When PbSe (polycrystal, 1e+20 carriers per cm³, volume diffusion, hot-pressed, p-type, doped with 0.5 mol% Na2Se, for Sb) is measured, the diffusion prefactor D0 is 16 cm²/s.
Researchers measured Ag0.9914Cd0.0086 (for Ag, 773 to 1073 K) and found that its diffusion prefactor D0 is 0.18 cm²/s.
When Tl (P63/mmc, hcp, for Au, along a, 393 to 499 K) is measured, the diffusion prefactor D0 is 0.00053 cm²/s.
When InAs (for Ag, 723 to 1173 K) is measured, the diffusion prefactor D0 is 0.00073 cm²/s.
When CsI (for Rb) is measured, the diffusion prefactor D0 is 0.09 cm²/s.
When Fe0.981Ni0.019 (14C tracer, for C, 773 to 1073 K) is measured, the diffusion prefactor D0 is 0.3 cm²/s.
When Fe (polycrystal, for Fe, 1073 to 1573 K) is measured, the diffusion prefactor D0 is 1.39 cm²/s.
Researchers measured Ge (for Zn, 873 to 1173 K) and found that its diffusion prefactor D0 is 0.65 cm²/s.
Researchers measured Si (low impurity concentration, for Al, along [111]) and found that its diffusion prefactor D0 is 4.8 cm²/s.
Researchers measured Pr2O3 (powder, in vacuum, for O, 973 to 1263 K) and found that its diffusion prefactor D0 is 0.045 cm²/s.
When Ni0.5101Ga0.4899 (polycrystal, for Ni, 1083 to 1384 K) is measured, the diffusion prefactor D0 is 0.109 cm²/s.
When Nb (for C, 403 to 2613 K) is measured, the diffusion prefactor D0 is 0.01 cm²/s.
Researchers measured Al (Fm-3m, fcc, for Al) and found that its diffusion prefactor D0 is 1.7 cm²/s.
Researchers measured Si (for N, 1073 to 1473 K) and found that its diffusion prefactor D0 is 0.0027 cm²/s.
When BaO (diffusion of blue colour centres (electron-occupied oxygen vacancies), additively coloured crystals, for O vacancy) is measured, the diffusion prefactor D0 is 2500 cm²/s.
Researchers measured Fe (Fm-3m, polycrystal, γ, Armco iron, volume diffusion, undeformed, for Cu, 1223 to 1323 K) and found that its diffusion prefactor D0 is 1.4 cm²/s.
When Si (for In, 1273 to 1473 K) is measured, the diffusion prefactor D0 is 752 cm²/s.
When Mg2SiO4 (forsterite, self-diffusion, for O, along c, 1548 to 1898 K) is measured, the diffusion prefactor D0 is 0.013 cm²/s.
When Fe (Fm-3m, polycrystal, γ, for Hf, 1438 to 1593 K) is measured, the diffusion prefactor D0 is 90000 cm²/s.
Researchers measured Fe (for Al, 1223 to 1373 K) and found that its diffusion prefactor D0 is 0.72 cm²/s.
Researchers measured Mo0.75W0.25 (for W, 1773 to 2473 K) and found that its diffusion prefactor D0 is 2.4 cm²/s.
When Ti0.821Mn0.179 (for Ti) is measured, the diffusion prefactor D0 is 0.026 cm²/s.
Researchers measured Fe (for Au, 1073 to 1173 K) and found that its diffusion prefactor D0 is 31 cm²/s.
Researchers measured Al (Fm-3m, fcc, slightly curved Arrhenius plot, for Al) and found that its diffusion prefactor D0 is 0.035 cm²/s.
When Zr (Im-3m, polycrystal, β, second of two Arrhenius terms listed, for Ce, 1153 to 1873 K) is measured, the diffusion prefactor D0 is 42.17 cm²/s.
When U (Im-3m, γ, for U, 1053 to 1353 K) is measured, the diffusion prefactor D0 is 0.0012 cm²/s.
When Ni (for Fe, 1173 to 1523 K) is measured, the diffusion prefactor D0 is 0.8 cm²/s.
Researchers measured Mo0.15Pd0.85 (chemical interdiffusion, for Mo, 1273 to 1873 K) and found that its diffusion prefactor D0 is 0.016 cm²/s.
When CoCr2O4 (spinel, for Co, 1273 to 1673 K) is measured, the diffusion prefactor D0 is 80 cm²/s.
When Be (polycrystal, cast Be, for Ni, 1173 to 1473 K) is measured, the diffusion prefactor D0 is 0.2 cm²/s.
When Al (for H, 573 to 673 K) is measured, the diffusion prefactor D0 is 0.26 cm²/s.
When Ti (polycrystal, β, higher-energy term of two, for Sn, 1223 to 1873 K) is measured, the diffusion prefactor D0 is 10 cm²/s.